What is the forbidden gap of BaB2O4? It is approximately 6.2 eV. For BaAl2O4, Eg = 5.8 eV. BaCuSF is a wide-gap material. Its forbidden gap is 3.2 eV. BaPtSi3 has a forbidden gap of 0 eV. It is a metal.